La3NiGe2 (La3NiGe2 type) was studied experimentally, and its unit cell equals a = 12.041 Å, b = 4.358 Å, c = 11.871 Å.
FeSb3 (Im-3, skutterudite) was studied experimentally, and its unit cell equals a = 9.212 Å.
As measured, CuBiSe2 (LiFeO2 type) is found to have a unit cell of a = 5.69 Å.
As measured, SiO2 (keatite) is found to have a unit cell of a = 7.46 Å, c = 8.59 Å.
As measured, ErCrS3 (monoclinic) is found to have a unit cell of a = 5.79 Å, b = 10.68 Å, c = 21.26 Å.
CaAl2Si6O16(H2O)4 (yugawaralite) was studied experimentally, and its unit cell equals a = 6.73 Å, b = 13.96 Å, c = 10.02 Å.
InTeBr (monoclinic) was studied experimentally, and its unit cell equals a = 7.35 Å, b = 7.577 Å, c = 8.343 Å.
Ni10P3Sn (as-cast multiphase sample) was studied experimentally, and its unit cell equals c = 9.63 Å.
As measured, Ca (Im-3m, bcc, 740 K) is found to have a unit cell of a = 4.48 Å.
As measured, Zr (α) is found to have a unit cell of a = 3.229 Å, c = 5.139 Å.
As measured, AgGa0.4In0.6Se2 (I-42d, chalcopyrite) is found to have a unit cell of a = 6.053 Å, c = 11.359 Å.
Cu2FeSn3S8 (rhodostannite, tetragonal) was studied experimentally, and its unit cell equals a = 7.29 Å.
As measured, GeMg2 (Fm-3m, fluorite or antifluorite) is found to have a unit cell of a = 6.391 Å.
CeIn3 (Pm-3m, AuCu3 type) was studied experimentally, and its unit cell equals a = 4.691 Å.
As measured, InLaS3 (orthorhombic) is found to have a unit cell of a = 11.81 Å.
PtS2 (P-3m1, CdI2 type) was studied experimentally, and its unit cell equals a = 3.537 Å.